In the laboratory, RbTiOPO4 (effective coefficient r_e1, not a single tensor component) shows a Pockels coefficient of 30.2 pm/V.
According to lab measurements, ZnO (at 633 nm, r13, clamped) has a Pockels coefficient of -1.4 pm/V.
According to lab measurements, NaNO2 (at 546 nm, mm2, r43, unclamped, X2 as polar axis) has a Pockels coefficient of -1.9 pm/V.
According to lab measurements, LiNbO3 (at 633 nm, r33, unclamped, 10.7% MgO-doped) has a Pockels coefficient of 36 pm/V.